Experimental results

## CePd2Ge2
Measured results
magnetic order: antiferromagnetic

## KVF3 (perovskite)
Measured results
magnetic order: antiferromagnetic

## MnS (cubic β (zinc blende), third-kind collinear or spiral ordering)
Measured results
magnetic order: antiferromagnetic

## Bi0.7Pb0.3Fe0.7Ti0.3O3 (tetragonal perovskite, G-type, below 4 K)
Measured results
magnetic order: antiferromagnetic

## CrPt (P4/mmm, CuAu (L1_0) type)
Measured results
magnetic order: antiferromagnetic

## Fe2TiO4
Measured results
magnetic order: ferrimagnetic

## NaDyMnWO6 (P21)
Measured results
magnetic order: antiferromagnetic

## Mn3Rh (noncollinear)
Measured results
magnetic order: antiferromagnetic

## La0.8Ca0.2MnO3
Measured results
magnetic order: ferromagnetic

## MnCo2O4 (Fd-3m, spinel)
Measured results
magnetic order: ferrimagnetic

## La1.2Sr0.6Ca1.2Mn2O7 (I4/mmm, ceramic, Sr3Ti2O7 type)
Measured results
magnetic order: ferromagnetic

## UO2 (type I)
Measured results
magnetic order: antiferromagnetic

## Fe0.78Ni0.22 (film, bcc, transformed from fcc by Ga ion irradiation)
Measured results
magnetic order: ferromagnetic

## MnSe2 (monolayer, MBE-grown on GaSe-seeded GaAs)
Measured results
magnetic order: ferromagnetic

## LuMnO3 (P63cm, hexagonal, Mn spins)
Measured results
magnetic order: antiferromagnetic

## NaNiF3 (Pnma, orthorhombic, canted, weak ferromagnetic moment)
Measured results
magnetic order: antiferromagnetic

## K0.8Fe1.6Se2 (√5×√5 Fe-vacancy superlattice, block-checkerboard, spins along c)
Measured results
magnetic order: antiferromagnetic

## BiFeO3 (rhombohedrally distorted perovskite, canted, long-period cycloidal)
Measured results
magnetic order: antiferromagnetic

## UCoGa (P-62m, ZrNiAl type)
Measured results
magnetic order: ferromagnetic

## Sc2FeRu4RhB2
Measured results
magnetic order: antiferromagnetic

## YBa2Cu3O6.4
Measured results
magnetic order: antiferromagnetic

## FeCo (Im-3m, bcc, atomically disordered)
Measured results
magnetic order: ferromagnetic

## TbAl (Pbcm, non-collinear)
Measured results
magnetic order: antiferromagnetic

## Ba2CoReO6 (perovskite)
Measured results
magnetic order: antiferromagnetic

## NdCrO3 (Pnma)
Measured results
magnetic order: antiferromagnetic

## MnO (rocksalt (slightly distorted), AF2 ordering)
Measured results
magnetic order: antiferromagnetic

## CaLaFeO4 (K2NiF4 type)
Measured results
magnetic order: antiferromagnetic

## Fe (monolayer, single atomic layer on W(001), c(2x2) magnetic cell)
Measured results
magnetic order: antiferromagnetic

## La0.7Ba0.2Na0.1MnO3 (powder, rhombohedral perovskite)
Measured results
magnetic order: ferromagnetic

## Ce3Pd20Si6 (zero-field ground state, below a quadrupole-ordered phase)
Measured results
magnetic order: antiferromagnetic

## Fe2O3 (hematite (α), spin-canted, with weak parasitic ferromagnetism)
Measured results
magnetic order: antiferromagnetic

## Fe2Cr0.98Mn0.02Al (Pm-3m, polycrystal, B2, arc-melted, chemically disordered)
Measured results
magnetic order: ferromagnetic